Values from experiment

- W (Richardson plot value): work function (experimental) 4.5 eV
- Pd (average value): work function (experimental) 5 eV
- Ce0.46La0.54B6 (effective work function, activated at 1923 K; bulk composition, surface La-enriched, 1873 K): work function (experimental) 2.9 eV
- CaO (thermionic (Richardson) value of oxide emitter): work function (experimental) 1.8 eV
- Mo (Richardson T^2 equation): work function (experimental) 4.4 eV
- Ge (film, clean surface, mostly evaporated films): work function (experimental) 4.8 eV
- Ge: work function (experimental) 4.3 eV
- Ru (film, metallic Ru islands on electrode): work function (experimental) 4.6 eV
- Pd ((111) face): work function (experimental) 5.7 eV
- ThS (Richardson constant 100 A/cm2K2): work function (experimental) 3.4 eV
- Fe (Im-3m, (100) face, α, electropolished, cleaned by argon ion bombardment and annealing): work function (experimental) 4.7 eV
- Th (Richardson value): work function (experimental) 3.4 eV
- ZrSi2: work function (experimental) 4 eV
- W ((110) face, Richardson work function, from slope of Richardson plot): work function (experimental) 5.3 eV
- SiC: work function (experimental) 4.4 eV
- HfSi2 (298 K): work function (experimental) 4.5 eV